Laboratory data

- Sr2PdO3 (body-centered orthorhombic): unit cell (measured) a = 3.97 Å, b = 3.544 Å, c = 12.84 Å
- Cu2SiTe3 (cubic): unit cell (measured) a = 5.934 Å
- SiO2 (high quartz, high-temperature phase, stable 573-870 C): unit cell (measured) a = 5.01 Å, c = 5.47 Å
- Sr(NO3)2(H2O)4 (monoclinic): unit cell (measured) a = 11.12 Å, b = 14.17 Å, c = 6.34 Å